Measured properties

compound, source, bond length [Å]
"LiHoF4 (scheelite, for Li-F)", experimental, 1.9
SrCl2 (for Sr-Cl), experimental, 3
"Ca3Fe2Si3O12 (Ia-3d, garnet, octahedral Y site, for Fe-O)", experimental, 2
"IrO2 (P42/mnm, rutile, 2 nearest O of split shell, for Ir-O)", experimental, 2
"Ba3(CrO4)2 (R-3m, one shorter bond of the tetrahedron, for Cr-O)", experimental, 1.7
"TcCl4 (shortest of several distances, for Tc-Cl)", experimental, 2.2
"HoP5O14 (Pnma, average, 8-coordinate Ho, for Ho-O)", experimental, 2.3
"SrBr2 (distorted CaF2 type, for Sr-Br)", experimental, 3.2